Reported measurements

compound, source, refractive index
"TlClO4 (at 589 nm, least principal value)", measured, 1.6427
"Cu(UO2)2(PO4)2(H2O)8 (at 425 nm, torbernite, air dried to 8 H2O, along c)", measured, 1.647
"Mn4As(SiO4)3OH (at 589 nm, least principal value)", measured, 1.745
"Cu (film, at 25.83 nm)", measured, 0.952